Laboratory data

When CaO (film, oxide coating) is measured, the work function is 1.8 eV.

Researchers measured W ((100) face) and found that its work function is 4.5 eV.

When Mo ((112) face, bcc, mean of 3 values) is measured, the work function is 4.5 eV.

Researchers measured TiO2 ((110) face, ordered surface annealed in vacuum, possibly slightly oxygen-deficient) and found that its work function is 5.5 eV.

When Al (approximate, electrode metal) is measured, the work function is 4.1 eV.

Researchers measured HoB6 (Richardson constant 13.9 A/cm2K2) and found that its work function is 3.4 eV.

Researchers measured Ni (outgassed surface) and found that its work function is 5 eV.

Researchers measured TiO2 ((110) face, polished and annealed) and found that its work function is 5.5 eV.

Researchers measured Mg (clean surface in vacuum) and found that its work function is 3.6 eV.

When C (diamond) is measured, the work function is 5.6 eV.

Researchers measured Cs7O (approximate value) and found that its work function is 1.8 eV.

Researchers measured MnB2 (298 K) and found that its work function is 4.1 eV.

Researchers measured LaB6 ((110) face, Richardson work function, 1300 to 1950 K) and found that its work function is 3.1 eV.

When C ((0001) face, graphite, highly oriented pyrolytic graphite, tape-cleaved reference) is measured, the work function is 4.5 eV.

Researchers measured ZrB and found that its work function is 4.5 eV.

Researchers measured Pt (vacuum work function) and found that its work function is 5.6 eV.